Laboratory data

formula, source, magnetic order
BiCrO3 (weak parasitic ferromagnetic moment), experimental, antiferromagnetic
TmNi2B2C (incommensurate spin density wave), experimental, antiferromagnetic